formula	Curie-Weiss temperature (measured) [K]
MnCr2S2Se2 (Fd-3m, spinel)	50